Reported measurements

As measured, Al2SiO5 (kyanite, 1073 K) is found to have a volume thermal expansion coefficient of 30 10⁻⁶/K.